Reported measurements

Task: give the experimental result for La2CuO4 (approximate, stoichiometric compound).
Answer: Néel temperature 300 K

Q: What Néel temperature has been measured for Mn(NH4)2(SO4)2(H2O)6?
A: 0.176 K.

Task: give the experimental result for Cs3C60 (fcc).
Answer: Néel temperature 2.2 K

Task: give the experimental result for SmRh4B4 (P42/nmc, CeCo4B4 type).
Answer: Néel temperature 0.87 K

Q: What Néel temperature has been measured for CeMgZn2 (Fm-3m, polycrystal, Heusler-type cubic, upper of two antiferromagnetic transitions, at 0.1 T)?
A: 5.4 K.

Task: give the experimental result for HoSb.
Answer: Néel temperature 5.25 K

Task: give the experimental result for NdS.
Answer: Néel temperature 8.6 K

Task: give the experimental result for RhMn3 (Pm-3m, L1_2).
Answer: Néel temperature 855 K

Q: What Néel temperature has been measured for FeF3 (pyrochlore, noncollinear antiferromagnet)?
A: 20 K.

Q: What Néel temperature has been measured for MnCO3?
A: 32.5 K.

Task: give the experimental result for Ca3Co2O6 (transition to partially disordered antiferromagnetic state).
Answer: Néel temperature 20 K

Q: What Néel temperature has been measured for Ca2MnWO6?
A: 16 K.